Measurements on CaBi4Ti3.95Nb0.05O15 (ceramic, 0.2 wt% Mn-doped) yield a static permittivity of 99.
By experiment, one obtains for ZnO (P63mc, wurtzite, low frequency, along c) a static permittivity of 8.8.